Laboratory data

| compound | Debye temperature [K], measured |
|---|---|
| Ta (bcc) | 240 |
| CaF2 (elastic) | 506 |
| Au (from measurements near half the Debye temperature) | 180 |
| Ce | 139 |
| Os (hcp) | 500 |
| MgO | 785 |
| Eu2O2SO4 (powder, common value for Y, La, Eu compounds, ±50 K, calorimetric) | 360 |
| Si (Fd-3m, diamond) | 650 |